Experimental results

## K0.5Bi0.5TiO3 (tetragonal perovskite)
Measured results
ferroelectric Curie temperature: 437 °C

## Te(OH)6(NH4H2PO4)2(NH4)2HPO4
Measured results
ferroelectric Curie temperature: 48 °C

## LiTaO3 (R3c, stoichiometric)
Measured results
ferroelectric Curie temperature: 680 °C

## KH2PO4
Measured results
ferroelectric Curie temperature: -148 °C